compound, source, density [g/cm³]
"K2Sr(SO4)2 (R-3m, kalistrontite, from X-ray cell)", lab-measured, 3.32
"TeO2 (rhombic (tellurite), 273 K)", lab-measured, 5.91
CsAl(SeO4)2(H2O)12, lab-measured, 2.224
SiC (6H), lab-measured, 3.217
"CsZnYTe3 (orthorhombic, calculated from X-ray cell, 153 K)", lab-measured, 5.229
"Mg1.11Si1.89H2.22O6 (P-31m, phase D, synthesized at 20 GPa)", lab-measured, 3.5
NaBe4SbO7 (swedenborgite), lab-measured, 4.285
"CuO (tenorite, mineral, specific gravity)", lab-measured, 6.5
CdO (298 K), lab-measured, 8.15
MgCO3 (magnesite), lab-measured, 3.04
MgO (whiskers), lab-measured, 3.6
Pm2O3, lab-measured, 7.6